Measured properties

In the laboratory, HgO (powder, orthorhombic, red form) shows a formation enthalpy of -90.9 kJ/mol.

In the laboratory, Ag2Se (298 K) shows a formation enthalpy of -38 kJ/mol.

According to lab measurements, I2Cl6 (triclinic) has a formation enthalpy of -178 kJ/mol.

According to lab measurements, Sc2(SeO3)3(H2O)10 (amorphous, 298 K) has a formation enthalpy of -5646.5 kJ/mol.

In the laboratory, ZnCO3 (298 K) shows a formation enthalpy of -818 kJ/mol.

According to lab measurements, FeSO4(NH3)2 (298 K) has a formation enthalpy of -1181.1 kJ/mol.

In the laboratory, NiF2 (tetragonal, 298 K) shows a formation enthalpy of -657.7 kJ/mol.

In the laboratory, RbClO4 (Pnma, orthorhombic, 298 K) shows a formation enthalpy of -434.4 kJ/mol.

In the laboratory, SnBr4 (298 K) shows a formation enthalpy of -377 kJ/mol.

According to lab measurements, Cu2TlTe2 (298 K) has a formation enthalpy of -94.3 kJ/mol.

According to lab measurements, PrO1.72 (298 K) has a formation enthalpy of -937.8 kJ/mol.

In the laboratory, ZnSO4 (zinkosite, 298 K) shows a formation enthalpy of -977.4 kJ/mol.

According to lab measurements, MoCl5 (298 K) has a formation enthalpy of -527 kJ/mol.

In the laboratory, BaCl2 (298 K) shows a formation enthalpy of -859.8 kJ/mol.

In the laboratory, KO2 (298 K) shows a formation enthalpy of -282.8 kJ/mol.

According to lab measurements, Ag2CO3 (298.15 K) has a formation enthalpy of -501.66 kJ/mol.

In the laboratory, ReO3 (ReO3 type) shows a formation enthalpy of -605 kJ/mol.

According to lab measurements, Cr5Si3 (tetragonal) has a formation enthalpy of -211.4 kJ/mol.

In the laboratory, Sb2(SO4)3 (298 K) shows a formation enthalpy of -2402 kJ/mol.

According to lab measurements, NiCl2(H2O)6 (monoclinic, 298 K) has a formation enthalpy of -2109 kJ/mol.

According to lab measurements, FeS2 (298 K) has a formation enthalpy of -178.5 kJ/mol.

In the laboratory, La2O3 shows a formation enthalpy of -1795 kJ/mol.

In the laboratory, Cu5FeS4 (bornite, 298.15 K) shows a formation enthalpy of -354.9 kJ/mol.

According to lab measurements, BeO (hexagonal) has a formation enthalpy of -607 kJ/mol.